Reported measurements

composition & method & density [g/cm³] \\
\hline
Mg2Al2(CO3)4(OH)2(H2O)15 (indigirite) & experiment & 1.6 \\